Reported measurements

## MgCd3 (P63/mmc)
Lab-measured results
elastic constant C11: 59.2 GPa

## GaN (P63mc, wurtzite, 298 K)
Lab-measured results
elastic constant C11: 370 GPa

## Li (adiabatic, 300 K)
Lab-measured results
elastic constant C11: 13.1 GPa

## Fe (low reliability, 300 K)
Lab-measured results
elastic constant C11: 233.1 GPa

## Fe (Im-3m, α, isothermal, 293 K)
Lab-measured results
elastic constant C11: 236.9 GPa

## Ni (298 K)
Lab-measured results
elastic constant C11: 244 GPa

## CdTe (cubic, 77 K)
Lab-measured results
elastic constant C11: 55.7 GPa

## Nb (Im-3m, bcc)
Lab-measured results
elastic constant C11: 236 GPa

## RbBr (300 K)
Lab-measured results
elastic constant C11: 31.51 GPa

## CsBr (573 K)
Lab-measured results
elastic constant C11: 26.96 GPa

## TeO2 (tetragonal)
Lab-measured results
elastic constant C11: 56 GPa

## Ta (adiabatic, 300 K)
Lab-measured results
elastic constant C11: 260.9 GPa

## SiC (F-43m, 3C)
Lab-measured results
elastic constant C11: 399 GPa

## Al2O3 (trigonal (rhombohedral))
Lab-measured results
elastic constant C11: 497.2 GPa

## MgAl2O4 (Fd-3m, spinel, adiabatic, synthetic crystal, 298 K)
Lab-measured results
elastic constant C11: 290.99 GPa

## Ag0.94Pd0.06
Lab-measured results
elastic constant C11: 127.7 GPa